formula, source, refractive index
"Na12Ca12Mg11Al59Si133O384(H2O)235 (at 589 nm, faujasite)", measured, 1.5
"Ca0.15Fe0.85SiO3 (at 589 nm, pyroxferroite, single listed index)", measured, 1.8